- Na: cohesive energy (measured) 107.4 kJ/mol
- Y (standard enthalpy of atomisation): cohesive energy (measured) 410 kJ/mol
- Ni (enthalpy of atomisation): cohesive energy (measured) 430.1 kJ/mol
- Se (enthalpy of atomisation at 298.15 K, 298.15 K): cohesive energy (measured) 227.1 kJ/mol
- Rh (ccp, enthalpy of atomisation at 298 K, 298 K): cohesive energy (measured) 557 kJ/mol
- Gd (atomization enthalpy at 298 K, not 0 K, 298 K): cohesive energy (measured) 397.5 kJ/mol
- Y: cohesive energy (measured) 423.6 kJ/mol
- Hg (rhombohedral, sublimation enthalpy): cohesive energy (measured) 62 kJ/mol
- Ca (α, enthalpy of atomisation at 298.15 K, 298.15 K): cohesive energy (measured) 178.2 kJ/mol
- Rb (standard sublimation enthalpy at 298 K, 298 K): cohesive energy (measured) 85.8 kJ/mol
- Sr (atomization enthalpy at 0 K, 0 K): cohesive energy (measured) 164 kJ/mol
- MnO (atomization enthalpy from thermochemical formation enthalpies): cohesive energy (measured) 918.8 kJ/mol
- Po (atomisation enthalpy): cohesive energy (measured) 146 kJ/mol
- Ar (solid, approximate, latent heat of melting plus vaporization): cohesive energy (measured) 7.7 kJ/mol
- Er (standard enthalpy of atomization): cohesive energy (measured) 317 kJ/mol
- Ne (solid, sublimation enthalpy to atoms): cohesive energy (measured) 2.14 kJ/mol
- Pt (atomisation enthalpy at 298 K, 298 K): cohesive energy (measured) 565.3 kJ/mol
- K (atomisation enthalpy at 298 K, 298 K): cohesive energy (measured) 89 kJ/mol
- Sb (enthalpy of atomization at room temperature, 298 K): cohesive energy (measured) 262 kJ/mol
- Mn (enthalpy of atomisation at 298 K, 298.15 K): cohesive energy (measured) 280.7 kJ/mol
- W (standard enthalpy of atomization): cohesive energy (measured) 844 kJ/mol
- Al (standard enthalpy of atomization, not 0 K): cohesive energy (measured) 330 kJ/mol
- Bi (standard enthalpy of atomization): cohesive energy (measured) 207 kJ/mol
- Ir (ccp, enthalpy of atomisation at 298 K, 298 K): cohesive energy (measured) 665 kJ/mol
- Y (P63/mmc, hcp, standard enthalpy of atomization, 298 K): cohesive energy (measured) 423 kJ/mol
- Cu (standard enthalpy of atomization): cohesive energy (measured) 339 kJ/mol
- Li (standard atomization enthalpy): cohesive energy (measured) 161 kJ/mol
- In (heat of atomization at 25 C, 298 K): cohesive energy (measured) 243 kJ/mol
- Sr (standard enthalpy of atomisation): cohesive energy (measured) 161 kJ/mol
- Na (Im-3m, A2 (bcc), enthalpy of sublimation at 298 K, 298 K): cohesive energy (measured) 107.1 kJ/mol
- Mg (standard enthalpy of atomisation): cohesive energy (measured) 147.1 kJ/mol
- P (enthalpy of atomisation at 298 K, 298 K): cohesive energy (measured) 314 kJ/mol